When Mn(NH3)Cl2 is measured, the magnetic order is antiferromagnetic.
When Cs3MnCl5 is measured, the magnetic order is antiferromagnetic.
When TbAlGe (Cmcm, YAlGe type) is measured, the magnetic order is antiferromagnetic.
Researchers measured Ce (hexagonal) and found that its magnetic order is antiferromagnetic.
When TbAs (NaCl type) is measured, the magnetic order is antiferromagnetic.
When KFeF4 (Cmcm) is measured, the magnetic order is antiferromagnetic.
Researchers measured Gd2PtSi3 (AlB2-derived hexagonal) and found that its magnetic order is ferromagnetic.
Researchers measured Gd3Fe5O12 (garnet) and found that its magnetic order is ferrimagnetic.
When EuOs4Sb12 (Im-3, filled skutterudite) is measured, the magnetic order is ferromagnetic.
Researchers measured BiFeO3 (incommensurately modulated spin structure) and found that its magnetic order is antiferromagnetic.
Researchers measured Dy (below first-order transition from helical antiferromagnet) and found that its magnetic order is ferromagnetic.
When Sc2FeRu5B2 is measured, the magnetic order is antiferromagnetic.
Researchers measured Nd2Co9.8Fe4.2B and found that its magnetic order is ferromagnetic.
When Sr2NiReO6 (perovskite) is measured, the magnetic order is ferrimagnetic.
Researchers measured La0.9Ca0.1MnO3 (below 35 kOe, possibly canted) and found that its magnetic order is antiferromagnetic.
When LaMnO3 (A-type, insulator) is measured, the magnetic order is antiferromagnetic.
Researchers measured FeCO3 (R-3c, collinear, moments along threefold axis) and found that its magnetic order is antiferromagnetic.
When CrSe (B8_1) is measured, the magnetic order is antiferromagnetic.
When MnTiO3 is measured, the magnetic order is antiferromagnetic.
When RbMnCl3 (P63/mmc, hexagonal, hexagonal BaTiO3 type, with weak ferromagnetism along c) is measured, the magnetic order is antiferromagnetic.
When UCoGa (P-62m, ZrNiAl type) is measured, the magnetic order is ferromagnetic.
When DyPd2Sn (Fm-3m, L2_1 (Heusler)) is measured, the magnetic order is antiferromagnetic.
When DyCrO3 (Pnma) is measured, the magnetic order is antiferromagnetic.
When Sr2YRu0.9Cu0.1O6 (ferromagnetic YRuO4 planes, alternating along c) is measured, the magnetic order is antiferromagnetic.